Reported measurements

formula & method & work function [eV] \\
\hline
ZrC (1400 to 1800 K) & experiment & 3.8 \\
CaB6 (effective, with Richardson constant 2.6 A/cm2/K2) & experiment & 2.86 \\
Ge (approximate, surface state affects value) & experiment & 4.62 \\
ZnO (film, undoped, ALD film) & experiment & 4.6 \\
LaB6 ((111) face, clean, 298 K) & experiment & 3.3 \\
Th (Fm-3m, fcc) & experiment & 3.51 \\
Ba (Im-3m, bcc) & experiment & 2.52 \\
Cd (mean of literature values) & experiment & 4.04 \\